Reported measurements

compound & method & Curie temperature [K] \\
\hline
Ga0.937Mn0.063N (P63mc, film, wurtzite, approximate) & experiment & 8 \\
Fe0.82Ga1.18O3 & experiment & 208 \\